Values from experiment

In the laboratory, CeCu3Al2 shows a Curie-Weiss temperature of -40 K.

According to lab measurements, TmCoSn (Pnma, TiNiSi type) has a Curie-Weiss temperature of 5 K.

In the laboratory, Er0.7Pr0.3 (polycrystal) shows a Curie-Weiss temperature of 29.2 K.

According to lab measurements, DyAs has a Curie-Weiss temperature of 2 K.

In the laboratory, Mn0.33TaS2 (P6322) shows a Curie-Weiss temperature of 83 K.

According to lab measurements, CeCoGe3 (I4mm, BaNiSn3 type) has a Curie-Weiss temperature of -51 K.

In the laboratory, GdAl shows a Curie-Weiss temperature of 64 K.

According to lab measurements, TbCo3B2 has a Curie-Weiss temperature of 40 K.

In the laboratory, Pd0.95Gd0.05 shows a Curie-Weiss temperature of 3 K.

According to lab measurements, FeGe2 (I4/mcm) has a Curie-Weiss temperature of -510 K.

In the laboratory, TbOs2Si2 shows a Curie-Weiss temperature of 20 K.

According to lab measurements, CeRhGe3 (I4mm, BaNiSn3 type) has a Curie-Weiss temperature of -28 K.